Reported measurements

| composition | extinction coefficient, measured |
|---|---|
| Al (at 600 nm, 298 K) | 7.26 |